Measured properties

[experimental] Ba (Im-3m, bcc): Young's modulus = 13 GPa